{"formula": "Re (P63/mmc, hcp)", "source": "lab-measured", "elastic constant C12 [GPa]": 273}
{"formula": "ZnS (cubic, 293 K)", "source": "lab-measured", "elastic constant C12 [GPa]": 65.3}